Values from experiment

formula & method & Young's modulus [GPa] \\
\hline
Cu (fcc, low-temperature limit) & experiment & 132.51 \\
ZrC0.94 (preferred value) & experiment & 407 \\
SiO2 (amorphous, fused quartz fiber) & experiment & 70 \\
MgO & experiment & 293 \\
Rh (Fm-3m, fcc) & experiment & 372 \\
Sn (tetragonal) & experiment & 55 \\
VSi2 (hP9) & experiment & 331 \\
Fe (α, along [100]) & experiment & 125 \\
Si (nanobeam, along [110]) & experiment & 182 \\
Ti3SiC2 (ceramic) & experiment & 310 \\
SiC0.33O1.33 (amorphous, polymer-derived, pyrolysed at 1200 C, under 1 wt% free carbon) & experiment & 102 \\
Gd & experiment & 55.8 \\
Be (P63/mmc, hcp, 293 K) & experiment & 300 \\
Fe (α, along [100]) & experiment & 120 \\
Al2O3 (ceramic, sintered, approximately 5% porosity) & experiment & 365 \\
SiC (ceramic, 6H + 15R, hot-pressed) & experiment & 452 \\